{"formula": "As38.7Se61.3 (amorphous)", "source": "experimental", "Young's modulus [GPa]": 17.2}
{"formula": "SiO2 (amorphous, drawn fibre, 7 um diameter, +/-20%)", "source": "experimental", "Young's modulus [GPa]": 90}
{"formula": "Al2O3 (1923 K)", "source": "experimental", "Young's modulus [GPa]": 275}
{"formula": "As0.2Se0.8 (amorphous)", "source": "experimental", "Young's modulus [GPa]": 13}
{"formula": "SiO2 (amorphous, fused silica, 298 K)", "source": "experimental", "Young's modulus [GPa]": 73}
{"formula": "Ta", "source": "experimental", "Young's modulus [GPa]": 185}
{"formula": "Th (fcc)", "source": "experimental", "Young's modulus [GPa]": 70}
{"formula": "CdTe (F-43m, (100) face, zincblende, along [011])", "source": "experimental", "Young's modulus [GPa]": 40}
{"formula": "Ag0.81In0.14Cd0.05 (15 mass% In, 5 mass% Cd, 573 K)", "source": "experimental", "Young's modulus [GPa]": 67.9}
{"formula": "Ni (polycrystal, demagnetised, zero field, without internal stresses)", "source": "experimental", "Young's modulus [GPa]": 207.5}
{"formula": "SiO2 (quartz, along a, 298 K)", "source": "experimental", "Young's modulus [GPa]": 76}
{"formula": "Bi0.5Sb1.5Te3 (polycrystal, mechanically alloyed, spark plasma sintered)", "source": "experimental", "Young's modulus [GPa]": 40.1}
{"formula": "Cd (isotropic)", "source": "experimental", "Young's modulus [GPa]": 49.9}
{"formula": "YBa2Cu3O7 (orthorhombic, self-flux grown, 300 K)", "source": "experimental", "Young's modulus [GPa]": 182}
{"formula": "Al (Fm-3m, fcc (A1), 298 K)", "source": "experimental", "Young's modulus [GPa]": 69.63}
{"formula": "SiC (ceramic, hot pressed, 294 K)", "source": "experimental", "Young's modulus [GPa]": 386}
{"formula": "Al3Ti (I4/mmm, D0_22)", "source": "experimental", "Young's modulus [GPa]": 215.7}
{"formula": "Si (amorphous, film, PECVD from SiH4/H2 with PH3 at 250 C)", "source": "experimental", "Young's modulus [GPa]": 146}
{"formula": "La (polycrystal, 298 K)", "source": "experimental", "Young's modulus [GPa]": 37.46}
{"formula": "Fe (commercial purity, 293 K)", "source": "experimental", "Young's modulus [GPa]": 205}
{"formula": "CrN (film)", "source": "experimental", "Young's modulus [GPa]": 257}
{"formula": "Si3N4 (whisker, nominal value)", "source": "experimental", "Young's modulus [GPa]": 379}
{"formula": "Ir (298 K)", "source": "experimental", "Young's modulus [GPa]": 515}
{"formula": "SiC (single crystal or bulk)", "source": "experimental", "Young's modulus [GPa]": 450}
{"formula": "Al (fcc, derived from single-crystal elastic constants, along [210])", "source": "experimental", "Young's modulus [GPa]": 69.1}
{"formula": "LiKSO4 (from measured elastic compliances, 1/s11, in the basal plane)", "source": "experimental", "Young's modulus [GPa]": 40.2}
{"formula": "Au (fcc)", "source": "experimental", "Young's modulus [GPa]": 78}
{"formula": "In", "source": "experimental", "Young's modulus [GPa]": 10.6}
{"formula": "KCl", "source": "experimental", "Young's modulus [GPa]": 22}
{"formula": "Al (polycrystal, commercial purity 1100-O, annealed, 294 K)", "source": "experimental", "Young's modulus [GPa]": 68.9}
{"formula": "Y3Al5O12 (ceramic)", "source": "experimental", "Young's modulus [GPa]": 283.6}
{"formula": "ZrH1.85 (polycrystal, 293 K)", "source": "experimental", "Young's modulus [GPa]": 68.6}